[lab-measured] CdS (P63mc, wurtzite): band gap = 2.59 eV
[lab-measured] SiC (P63mc, 2H, indirect, exciton energy gap, optical measurements, 4 K): band gap = 3.33 eV
[lab-measured] Na2KSb (cubic, p-type): band gap = 1.0 eV
[lab-measured] CuInSe2 (film, solar cell absorber, spectral response cutoff): band gap = 1.04 eV
[lab-measured] InAs (ZnS type, 298 K): band gap = 0.36 eV
[lab-measured] K0.3MoO3 (blue bronze, approximate, low-temperature insulating state below 180 K transition, resistivity vs temperature): band gap = 0.15 eV
[lab-measured] AlN (F-43m, zincblende): band gap = 5.34 eV
[lab-measured] GaP (indirect, 77 K): band gap = 2.34 eV
[lab-measured] B12As2: band gap = 3.47 eV
[lab-measured] HgI2 (300 K): band gap = 2.13 eV
[lab-measured] CsZnErSe3 ((001) face, orthorhombic): band gap = 2.56 eV
[lab-measured] MnO2: band gap = 0.25 eV
[lab-measured] ZnRh2O4 (Fd-3m, spinel, approximate value): band gap = 2.2 eV
[lab-measured] ZnS: band gap = 3.91 eV
[lab-measured] Ag6HgSiSe6 (orthorhombic γ-phase): band gap = 1.0 eV
[lab-measured] GaN (298 K): band gap = 3.45 eV